Researchers measured Er5(BO3)2F9 (298 K) and found that its monoclinic angle β is 100.29 °.

Researchers measured SO2(NHAg)2 and found that its monoclinic angle β is 93.89 °.

When Y4Al2O9 (YAM, monoclinic) is measured, the monoclinic angle β is 108.6 °.

When P4S5 (α) is measured, the monoclinic angle β is 111.66 °.

When Fe7O9 (298 K) is measured, the monoclinic angle β is 101.69 °.

When Ca3(P3O9)2(H2O)10 is measured, the monoclinic angle β is 106.69 °.

When RuAsSe (arsenopyrite type, 298 K) is measured, the monoclinic angle β is 112.5 °.

Researchers measured PaCl5 and found that its monoclinic angle β is 106.38 °.